Measurements on Mn3Si (incongruent) yield a melting point of 1030 °C.
Measurements on Fe (Im-3m, delta, bcc) yield a melting point of 1535 °C.
Measurements on Pd0.772Cu0.228 yield a melting point of 1380 °C.
By experiment, one obtains for WC a melting point of 2750 °C.
By experiment, one obtains for TiN (face centered cubic) a melting point of 2950 °C.
Measurements on Bi2O3 yield a melting point of 814 °C.
By experiment, one obtains for FeI2 a melting point of 576 °C.
By experiment, one obtains for ThO2 (Fm-3m, CaF2 type) a melting point of 3370 °C.
By experiment, one obtains for Ru2B3 (hexagonal) a melting point of 1550 °C.
By experiment, one obtains for Au0.684Pd0.316 a melting point of 1375 °C.
By experiment, one obtains for WSi2 a melting point of 2170 °C.
By experiment, one obtains for Pt (approximate, rounded value) a melting point of 1800 °C.
By experiment, one obtains for Al6Si2O13 (mullite) a melting point of 1910 °C.
By experiment, one obtains for Ba2B10O17 (congruent) a melting point of 890 °C.
Measurements on RbBr0.77Cl0.23 (minimum of continuous solid solution) yield a melting point of 669 °C.
By experiment, one obtains for Ga3Ho5 (incongruent) a melting point of 1230 °C.